Experimental results

In the laboratory, Al (99.99%, annealed) shows a density of 2.7 g/cm³.

In the laboratory, KCl (sylvite) shows a density of 1.99 g/cm³.